Ca₃Ir₄Ge₁₃ is metallic, so its band gap is 0 eV. What is the band gap of CaKFe₄As₄? It has none, as it is a metal. Consider CaSnO₃, which has a band gap of about 4.4 eV. Ca₅Al₂Sb₆ possesses a band gap of 0.5 eV.